Experimental results

compound & method & unit cell \\
\hline
FeTiO3 (R-3, ilmenite, 298 K) & experiment & a = 5.09 Å, c = 14.05 Å \\
Al2SiO5 (sillimanite, Pbnm setting) & experiment & a = 7.49 Å, b = 7.68 Å, c = 5.78 Å \\
Sr2Ni(NO2)6 (J1_1 (K2PtCl6 type)) & experiment & a = 10.56 Å \\
AuGd (Pm-3m, CsCl type, 298 K) & experiment & a = 3.6 Å \\
Mg(BH4)2 (P3112, ζ) & experiment & a = 10.42 Å, c = 10.73 Å \\
NiSbS (ullmannite (F0_1)) & experiment & a = 5.9 Å \\
NH4H2AsO4 (tetragonal, paraelectric, 293 K) & experiment & a = 7.7 Å, c = 7.72 Å \\
EuTiO3 (Pm-3m, perovskite) & experiment & a = 3.9 Å \\